Values from experiment

| composition | unit cell, experimental |
|---|---|
| Ni (Fm-3m, fcc) | a = 3.513 Å |
| PH3 (cubic, molecular centres on fcc sites, 138 K) | a = 6.31 Å |
| Sr3Br2CBN (orthorhombic) | a = 14.484 Å, b = 4.055 Å, c = 11.701 Å |
| WC0.45 (P63/mmc, L'3 (W2C)) | a = 2.992 Å, c = 4.722 Å |